Experimental results

composition, source, formation enthalpy [kJ/mol]
"BaCO3 (Pnma, witherite, 298 K)", lab-measured, -1200